| formula | unit cell, experimental |
|---|---|
| Fe0.96Se (tetragonal β-FeSe) | a = 3.77 Å, c = 5.52 Å |
| HoMn2O5 | a = 7.264 Å, b = 8.477 Å, c = 5.67 Å |
| CaB6 (cubic) | a = 4.154 Å |
| Na2Li10MnNb12O38(H2O)44 (trigonal, 273 to 277 K) | a = 12.03 Å, c = 44.3 Å |
| FeAl2O4 (Fd-3m, hercynite, spinel, 298 K) | a = 8.15 Å |
| RbCd13 (Fm-3c, NaZn13 type) | a = 13.91 Å |
| V40Fe6Ti28Cr26 (Im-3m, bcc) | a = 3.034 Å |
| CdEr2S4 (Fd-3m, spinel) | a = 11.135 Å |
| TeCl4 (293 K) | a = 17.076 Å, b = 10.404 Å, c = 15.252 Å |
| ThOF2 (orthorhombic) | a = 14.07 Å, b = 4.041 Å, c = 7.25 Å |
| ZrC (Fm-3m, NaCl type) | a = 4.7 Å |
| Pb5(SeO4)2(TeO4)(CO3) (orthorhombic, 100 K) | a = 5.51 Å, b = 14.602 Å, c = 17.855 Å |
| Ni3Sn4 (δ) | a = 12.22 Å, b = 4.061 Å, c = 5.187 Å |
| K4Rb2Co2O5 (P42/mnm) | a = 6.742 Å, c = 11.722 Å |
| Al66Si6Cr28 (P63/mmc, τ(μ), hexagonal) | a = 32.4 Å, c = 12.4 Å |
| SnS2 (vapor transport, 750-700 C) | a = 3.651 Å, c = 5.904 Å |
| Lu2O2SO4 (powder, orthorhombic) | a = 4.108 Å, b = 3.961 Å, c = 12.42 Å |
| CuNa6(P2O7)2(H2O)16 (triclinic) | a = 6.842 Å, b = 8.759 Å, c = 12.727 Å |
| Mn3O4 (tetragonally distorted H1_1 (spinel)) | a = 5.76 Å, c = 9.44 Å |
| MnO2 (P63/mmc, ε) | a = 2.786 Å, c = 4.412 Å |
| Cu2Pb5(SO4)3(CO3)(OH)6 (caledonite) | a = 20.085 Å |
| SiO2 (P3121, quartz) | a = 4.916 Å, c = 5.405 Å |
| Pb6SO4F10 (pseudograndreefite) | a = 8.518 Å, b = 19.574 Å, c = 8.493 Å |
| RbF (Fm-3m, NaCl structure) | a = 5.63 Å |
| Br (A11, 123 K) | a = 6.68 Å, b = 4.49 Å, c = 8.74 Å |
| Ce (Im-3m, δ, bcc, phase stable above 730 C) | a = 4.12 Å |
| Tl0.5Bi0.5Sr2CaCu2O7 (P4/mmm, tetragonal) | a = 3.796 Å, c = 12.113 Å |
| AgHgSI (high-temperature orthorhombic) | c = 7.073 Å |
| GaMnSb (tetragonal, metastable, synthesised at 6 GPa from 1:1 GaSb and Mn) | a = 6.426 Å, c = 5.349 Å |
| TiIr (monoclinic) | a = 2.99 Å, b = 2.883 Å, c = 3.525 Å |
| Nb2Al (σ phase) | a = 9.943 Å, c = 5.186 Å |
| Ca6Al2N6 (monoclinic) | a = 6.937 Å, b = 6.149 Å, c = 9.871 Å |